Ta₃Pb is a metal ($E_g$ = 0 eV). PbTaSe₂ is metallic, so its gap is 0 eV.